compound, source, linear thermal expansion coefficient [10⁻⁶/K]
"Pr (hexagonal close packed, 298 K)", experimental, 6.5
ZnAl2O4 (298 K), experimental, 7.2
"Zr (hcp, 294 K)", experimental, 6.3
CaO (298 to 1773 K), experimental, 15
"Gd (averaged over directions, 600 K)", experimental, 8.3
SnO2 (298 to 623 K), experimental, 4
"ZrW1.7Mo0.3O8 (cubic, intrinsic (lattice) value, 298 to 973 K)", experimental, -6.6
"SiC (F-43m, 3C (β), 473 K)", experimental, 3.8
"GaN (HVPE-grown, in the basal plane, 300 to 900 K)", experimental, 5.6
Ti (293 K), experimental, 8.4
"NaBr (Fm-3m, NaCl structure, 500 K)", experimental, 48
W (298 to 773 K), experimental, 4.5
Nb (293 to 473 K), experimental, 7.4
"TiO2 (P42/mnm, rutile, along a)", experimental, 7.1
LaGaO3 (orthorhombic perovskite), experimental, 9
"BeAl2O4 (chrysoberyl, along c)", experimental, 6.7
"La (polycrystal, fcc, 900 K)", experimental, 11
"SiO2 (amorphous, 293 K)", experimental, 0.48
"SiO2 (polycrystal, quartz, mean value)", experimental, 12
"ZrV2O7 (Pa-3, ceramic, cubic 1x1x1, mean, above transition to negative expansion, 429 to 750 K)", experimental, -4.6
"SiC (ceramic, commercial dense grade C-600)", experimental, 4.2
"Zn (polycrystal, commercial, 0.08% Pb, hot-rolled, longitudinal, along rolling direction, 273 to 373 K)", experimental, 32
"MoO3 (orthorhombic layer structure, Pbnm, along a, 298 K)", experimental, 9
Bi (293 K), experimental, 13